{"formula": "BaHg(PO3)4", "source": "experimental", "unit cell": "a = 15.05 Å, b = 9.236 Å, c = 7.239 Å"}
{"formula": "LiNbO3 (R3c, hexagonal axes)", "source": "experimental", "unit cell": "a = 5.148 Å, c = 13.863 Å"}
{"formula": "NaZn13 (NaZn13 type)", "source": "experimental", "unit cell": "a = 12.27 Å"}
{"formula": "Li0.5In0.5Rh2O4 (Fd-3m, spinel)", "source": "experimental", "unit cell": "a = 8.605 Å"}
{"formula": "Y2FeBe2Si2O10 (gadolinite-(Y))", "source": "experimental", "unit cell": "a = 4.747 Å, b = 7.544 Å, c = 9.931 Å"}
{"formula": "HoCo2B2 (I4/mmm, 298 K)", "source": "experimental", "unit cell": "a = 3.551 Å"}
{"formula": "Ga2Se3 (γ, orthorhombic)", "source": "experimental", "unit cell": "a = 7.76 Å, b = 11.64 Å, c = 10.82 Å"}
{"formula": "TaS2 (P63/mmc, 2H (C27))", "source": "experimental", "unit cell": "a = 3.316 Å"}
{"formula": "KAl2(AlSi3O10)(OH)2 (muscovite 2M1)", "source": "experimental", "unit cell": "a = 5.19 Å, b = 9.04 Å, c = 20.08 Å"}
{"formula": "Sr (Fm-3m, α, fcc, 298 K)", "source": "experimental", "unit cell": "a = 6.085 Å"}
{"formula": "InAl11O17 (beta alumina, ideal formula; beta alumina normally has excess cation)", "source": "experimental", "unit cell": "a = 5.599 Å, c = 22.9 Å"}
{"formula": "(SnSe)1.15(V1.14Se2)2 (film, VSe2 sublattice of misfit layer compound)", "source": "experimental", "unit cell": "a = 3.424 Å"}
{"formula": "Fe0.4SnMo6S8", "source": "experimental", "unit cell": "c = 11.34 Å"}
{"formula": "Cs2Mo6Te6 (P63/m, Tl2Mo6Se6 type)", "source": "experimental", "unit cell": "a = 10.086 Å, c = 4.601 Å"}
{"formula": "SmFeAsO0.85F0.15 (P4/nmm, polycrystal, ZrCuSiAs type, nominal composition, 298 K)", "source": "experimental", "unit cell": "a = 3.932 Å, c = 8.49 Å"}
{"formula": "CaCl2(H2O)6 (P321)", "source": "experimental", "unit cell": "a = 7.876 Å, c = 3.954 Å"}
{"formula": "Mn (Fm-3m, γ, fcc)", "source": "experimental", "unit cell": "a = 3.86 Å"}
{"formula": "LaVO3 (tetragonal, 77 K)", "source": "experimental", "unit cell": "a = 7.868 Å, c = 7.738 Å"}
{"formula": "NbAl3 (I4/mmm, D0_22 type)", "source": "experimental", "unit cell": "c = 8.601 Å"}
{"formula": "PbO2 (P42/mnm, C4 (rutile) type)", "source": "experimental", "unit cell": "a = 4.96 Å, c = 3.39 Å"}
{"formula": "Ba(Fe0.5Re0.5)O3 ((NH4)3FeF6 type ordered perovskite)", "source": "experimental", "unit cell": "a = 8.05 Å"}
{"formula": "UO3 (γ, tetragonal)", "source": "experimental", "unit cell": "c = 19.975 Å"}
{"formula": "Li3PO4 (lithiophosphate, synthetic)", "source": "experimental", "unit cell": "a = 6.115 Å, b = 5.234 Å, c = 4.845 Å"}
{"formula": "Cd2B2O5 (triclinic)", "source": "experimental", "unit cell": "a = 6.36 Å, b = 9.95 Å, c = 3.45 Å"}
{"formula": "Er2Co3Ga9 (Y2Co3Ga9 type)", "source": "experimental", "unit cell": "a = 12.714 Å, b = 7.34 Å, c = 9.375 Å"}
{"formula": "Sr (Im-3m, γ, bcc)", "source": "experimental", "unit cell": "a = 4.84 Å"}
{"formula": "Al3Ni2 (P-3m1, D5_13 type)", "source": "experimental", "unit cell": "a = 4.04 Å, c = 4.9 Å"}
{"formula": "Er2Al (Er2Al type)", "source": "experimental", "unit cell": "a = 7.523 Å, b = 9.056 Å, c = 10.925 Å"}
{"formula": "Sr2RuH6 (Fm-3m, powder, fluorite-type metal lattice)", "source": "experimental", "unit cell": "a = 7.6 Å"}
{"formula": "IrSi3 (Na3As type)", "source": "experimental", "unit cell": "a = 4.35 Å"}
{"formula": "Ni3S2 (α (low temperature, hR5))", "source": "experimental", "unit cell": "a = 5.73 Å"}
{"formula": "GaSb2S3Se (monoclinic)", "source": "experimental", "unit cell": "a = 19.62 Å, b = 7.89 Å, c = 4.19 Å"}